Measured properties

## Tl (P63/mmc, hcp, 298 K)
Measured results
unit cell: a = 3.45 Å, c = 5.51 Å